As measured, Pu2C3 (I-43d, Pu2C3 type, for Pu-Pu) is found to have a bond length of 3.35 Å.
BN (hexagonal, for B-N, in the basal plane) was studied experimentally, and its bond length equals 1.446 Å.
CaCu3Ge4O12 (Im-3, CaCu3Mn4O12 type, shortest of three Cu-O sets, for Cu-O) was studied experimentally, and its bond length equals 1.96 Å.
LiAlSiO4 (β-eucryptite, average apparent distance, for Al-O, 1040 K) was studied experimentally, and its bond length equals 1.722 Å.